Experimental results

| formula | density [g/cm³], experimental |
|---|---|
| Al2SiO5 (sillimanite, mineral, from specific gravity) | 3.2 |
| PbSO4 (Pnma, anglesite, calculated from X-ray cell) | 6.3 |